Experimental results

According to lab measurements, Te (at 5300 nm, trigonal (32), in the basal plane, 293 K) has a refractive index of 4.86.